Laboratory data

GaAs0.2P0.8 | lab-measured | band gap 2.2 eV
AlN (P63mc, wurtzite, approximate, 298 K) | lab-measured | band gap 6.2 eV
BiOCl | lab-measured | band gap 3.3 eV
PbSe (Fm-3m, rock-salt) | lab-measured | band gap 0.3 eV
Mg2Si (Fm-3m, antifluorite, indirect, at 0 K, 0 K) | lab-measured | band gap 0.77 eV
Ga0.82Al0.18As (film, direct, thick epilayer, photoreflectance, 300 K) | lab-measured | band gap 1.67 eV
KBr (50 K) | lab-measured | band gap 7.5 eV
ZnO (bulk) | lab-measured | band gap 3.37 eV
CuFeO2 (delafossite) | lab-measured | band gap 1.5 eV
CaTiO3 (approximate value) | lab-measured | band gap 3.5 eV
CaIn2O4 (powder, approximate, RuO2-loaded photocatalyst) | lab-measured | band gap 3.2 eV
FeNbO4 (indirect, photoelectrolysis quantum efficiency) | lab-measured | band gap 2.05 eV